Values from experiment

| formula | static permittivity, experimental |
|---|---|
| ZnS (α (6mm), constant stress, in the basal plane, 298 K) | 8.65 |
| Pb0.8Sn0.2Te (film, intrinsic, at 9 GHz, epitaxial layer, 300 K) | 450 |
| MnWO4 (along b) | 14.3 |
| Y2BaCuO5 (ceramic, at 12 GHz) | 9.4 |
| SnSe (orthorhombic distorted rock salt, 300 K) | 48 |
| CdS (P63mc, wurtzite, low frequency, along c) | 9.12 |
| BaF2 (Fm-3m, fluorite) | 7.4 |
| Na0.96Ca0.04Nb0.96Zr0.04O3 (ceramic) | 270 |
| BeO (ceramic, at 10 GHz, 97% dense) | 6.93 |
| GaN (P63mc, film, wurtzite, derived from measured LO/TO frequencies with epsilon infinity 5.29, in the basal plane) | 9.28 |
| S (orthorhombic, at 400 MHz, along c) | 4.66 |
| La3Ta0.5Ga5.3Al0.2O14 (langasite type, along a, 298 K) | 21 |